Experimental results

NiSO4(H2O)7 (at 589 nm, least principal value) by measurement -> refractive index 1.4693
Cu (film, at 2500 nm, indicative, varies with preparation) by measurement -> refractive index 1.278
Ca1.98Al2.01Mn1.00Si3.00O12(OH) (at 589 nm, epidote, synthetic, greatest principal value) by measurement -> refractive index 1.794
NH4NaHPO4(H2O)4 (at 589 nm, microcosmic salt, least principal value) by measurement -> refractive index 1.439
Mg2SiO4 (at 589 nm, forsterite, middle principal value, 298 K) by measurement -> refractive index 1.651
MnSO4(H2O)1 (at 589 nm, szmikite, anisotropic crystal) by measurement -> refractive index 1.595
Na2S2O3(H2O)5 (at 671 nm, middle principal value) by measurement -> refractive index 1.5038
Si3N4 (amorphous, film, at 632.8 nm, LPCVD film, approximate value) by measurement -> refractive index 2
BaMgF4 (at 1064.2 nm, least principal value, 298 K) by measurement -> refractive index 1.4436
(PbMg0.3333Nb0.6667O3)0.58(PbTiO3)0.42 (at 633 nm, poled along <001>, along c, 298 K) by measurement -> refractive index 2.603
Nd0.05Y0.95Al3(BO3)4 (at 633 nm, in the basal plane) by measurement -> refractive index 1.78
SiO2 (at 589 nm, quartz, single value) by measurement -> refractive index 1.55